## TiBr3 (R-3)
Measured results
density: 4.4 g/cm³

## Ta3B2 (tetragonal, theoretical density from lattice)
Measured results
density: 14.92 g/cm³

## Ba(Y0.5Nb0.5)O3 (perovskite-type)
Measured results
density: 6.189 g/cm³

## Na3AlF6 (α-cryolite, monoclinic, 298 K)
Measured results
density: 2.97 g/cm³